Q: What unit cell has been measured for ZrAl3 (I4/mmm, ZrAl3 type)?
A: a = 4.014 Å, c = 17.32 Å.

Q: What unit cell has been measured for HgBa2Ca2Cu3O8 (1223, tetragonal)?
A: a = 3.85 Å, c = 15.78 Å.

Q: What unit cell has been measured for Te2MoO7 (α)?
A: a = 4.25 Å, b = 8.6 Å, c = 15.9 Å.

Task: give the experimental result for ReB2 (P63/mmc, ReB2 type).
Answer: unit cell a = 2.9 Å, c = 7.478 Å

Task: give the experimental result for Li3V2(BP3O12(OH))(HPO4) (monoclinic).
Answer: unit cell a = 9.378 Å, b = 8.231 Å, c = 17.75 Å

Task: give the experimental result for Fe0.980S (P63/mmc, pyrrhotite, defect niccolite type, 301 K).
Answer: unit cell a = 3.446 Å, c = 5.848 Å

Task: give the experimental result for Ti5Ge3 (P63/mcm, D8_8).
Answer: unit cell a = 7.56 Å, c = 5.23 Å

Q: What unit cell has been measured for ZnPbF6 (R-3, LiSbF6 type, 298 K)?
A: a = 5.21 Å, c = 14.15 Å.